Measured properties

| composition | Curie-Weiss temperature [K], measured |
|---|---|
| CeP (Fm-3m, NaCl type) | 6.5 |